Values from experiment

[measured] Ge (electron affinity difference from n-n heterojunction barriers, with Si): size of the conduction band offset = 0.15 eV
[measured] GaAs (with HfO2): size of the conduction band offset = 1.9 eV
[measured] AlN (with GaN, along [0001]): size of the conduction band offset = 2.4 eV
[measured] Si (thermally grown amorphous oxide on silicon, approximate, with SiO2, SiO2's edge is higher): size of the conduction band offset = 3.2 eV